The band gap is 2.3 eV in K₄Ce₂Ta₁₀O₃₀, against 2.0 eV in cerium(III) sulfide (Ce₂S₃).